## Bi (polycrystal, rhombohedral, derived from measured elastic moduli)
Measured results
Poisson's ratio: 0.33

## Zn (polycrystal)
Measured results
Poisson's ratio: 0.251

## Ti2AlC (polycrystal, 298 K)
Measured results
Poisson's ratio: 0.169

## Si3N4 (approximate value, 298 K)
Measured results
Poisson's ratio: 0.24

## KCl0.832Br0.168 (Fm-3m, rock salt, Hill average from single-crystal constants, 298 K)
Measured results
Poisson's ratio: 0.28

## LiIO3
Measured results
Poisson's ratio: 0.23

## Ti (300 K)
Measured results
Poisson's ratio: 0.323

## Cu (polycrystal, oxygen-free copper, 298 K)
Measured results
Poisson's ratio: 0.343

## ThO2 (Fm-3m, fluorite, from stiffness constants, along [100])
Measured results
Poisson's ratio: 0.22

## Be (polycrystal, hcp, hot-pressed, 293 K)
Measured results
Poisson's ratio: 0.024

## Si (along [100], 298 K)
Measured results
Poisson's ratio: 0.28

## MgO (298 K)
Measured results
Poisson's ratio: 0.19